Experimental results

- SiO2 (at 2000 nm, α-quartz, along c): refractive index (lab-measured) 1.5291
- MgAl2O4 (Fd-3m, at 589 nm, spinel): refractive index (lab-measured) 1.74